Measured properties

Task: give the experimental result for Fe (Fm-3m, γ, dilute solid solution, for Si, 1473 K).
Answer: diffusion coefficient 4e-10 cm²/s

Task: give the experimental result for Ag (8.3 at% Zn, for Zn, 1123 K).
Answer: diffusion coefficient 1.2e-08 cm²/s

Task: give the experimental result for Cr9.5Ni20.4Co70 (fcc, ternary interdiffusion, main coefficient, Co as solvent, solvent-fixed frame, for Cr, 1573 K).
Answer: diffusion coefficient 6e-10 cm²/s

Q: What diffusion coefficient has been measured for Al2O3 (polycrystal, undoped, oxygen fugacity about 1e4 Pa, for Al, 1623 K)?
A: 7e-14 cm²/s.

Q: What diffusion coefficient has been measured for Fe (α, for N, 1173 K)?
A: 2.3e-06 cm²/s.

Task: give the experimental result for SiO2 (amorphous, for H2, 1473 K).
Answer: diffusion coefficient 4e-06 cm²/s

Q: What diffusion coefficient has been measured for Cu0.97Al0.03 (Cu-Al solid solution, 3 at.% Al, for Al, 1173 K)?
A: 1.5e-09 cm²/s.

Q: What diffusion coefficient has been measured for Ti0.91Cr0.09 (β, intrinsic diffusion, for Cr, 1258 K)?
A: 3.7e-09 cm²/s.

Task: give the experimental result for Ti (P63/mmc, α, electrolytic Ti, for H, 950 K).
Answer: diffusion coefficient 1.2e-05 cm²/s

Q: What diffusion coefficient has been measured for Cu2O (for Cu, 1273 K)?
A: 3.2e-08 cm²/s.

Q: What diffusion coefficient has been measured for Si (amorphous, film, CVD film, hydrogen plasma annealed, for H, 673 K)?
A: 5.8e-14 cm²/s.

Q: What diffusion coefficient has been measured for La0.80Sr0.20MnO3 (oxygen tracer diffusion, for O, 1173 K)?
A: 1.27e-12 cm²/s.

Task: give the experimental result for Sn (I41/amd, white tin, for Cu, along c, 298 K).
Answer: diffusion coefficient 2e-06 cm²/s

Task: give the experimental result for Ni (for H, 435.65 K).
Answer: diffusion coefficient 9e-08 cm²/s

Q: What diffusion coefficient has been measured for Fe (α, for B, 1073 K)?
A: 2.3e-07 cm²/s.

Q: What diffusion coefficient has been measured for La0.6Sr0.4CoO3 (perovskite, chemical diffusion, 0.1 bar O2, oxygen-deficient, for O, 973 K)?
A: 1e-06 cm²/s.

Q: What diffusion coefficient has been measured for Si (for Sb, 1429 K)?
A: 1e-13 cm²/s.

Q: What diffusion coefficient has been measured for Pr (α, for Au, in the basal plane, 1013 K)?
A: 3.7e-06 cm²/s.

Task: give the experimental result for Cu0.131Ag0.34Au0.529 (fcc, main ternary interdiffusion coefficient, Au solvent-fixed frame, for Ag, 998 K).
Answer: diffusion coefficient 1.3e-10 cm²/s

Q: What diffusion coefficient has been measured for Ag0.87Pd0.13 (partial (intrinsic) coefficient in chemical gradient, for Pd, 1198 K)?
A: 2.48e-10 cm²/s.

Task: give the experimental result for NaAlSiO4 (nepheline, for Na, 1073 K).
Answer: diffusion coefficient 1.4e-09 cm²/s

Q: What diffusion coefficient has been measured for Cu0.747Zn0.253 (α, partial (intrinsic) coefficient from interdiffusion with markers, for Cu, 1128 K)?
A: 6.9e-09 cm²/s.

Q: What diffusion coefficient has been measured for Fe0.9Ni0.1 (self-diffusion (tracer) coefficient in homogeneous alloy, for Fe, 1473 K)?
A: 8.3e-11 cm²/s.

Q: What diffusion coefficient has been measured for Ge (implanted layer, no mask, for As, 873 K)?
A: 9e-14 cm²/s.

Task: give the experimental result for SiO2 (amorphous, for O2, 1473 K).
Answer: diffusion coefficient 4e-09 cm²/s

Task: give the experimental result for KBr (diffusing as H2 molecules, for H, 953 K).
Answer: diffusion coefficient 0.00023 cm²/s

Q: What diffusion coefficient has been measured for La0.3Ce0.35Zr0.35O2 (fluorite, bulk, oxygen-deficient, Pt-loaded catalyst, for O, 973 K)?
A: 4e-15 cm²/s.

Q: What diffusion coefficient has been measured for Si (for V, 1429 K)?
A: 3e-08 cm²/s.

Task: give the experimental result for Pu (0.56 at% Mg, for Mg, 807 K).
Answer: diffusion coefficient 4.63e-10 cm²/s

Task: give the experimental result for Hg0.79Cd0.21Te (film, Cd fraction 0.19-0.23, midpoint given; vacancy-based component, As starting on Te sublattice; ion-implanted source, for As, 673 K).
Answer: diffusion coefficient 3e-14 cm²/s

Task: give the experimental result for CdSe (interdiffusion, chalcogen saturated, extrapolated to pure compound, for Hg, 723 K).
Answer: diffusion coefficient 2e-13 cm²/s

Q: What diffusion coefficient has been measured for Au0.83Pd0.17 (partial (intrinsic) coefficient in chemical gradient, for Pd, 1198 K)?
A: 1.14e-10 cm²/s.